Laboratory data

formula, source, electronic permittivity
"Na0.76Ca0.24Al1.24Si2.76O8 (plagioclase (oligoclase), at optical frequencies)", measured, 2.4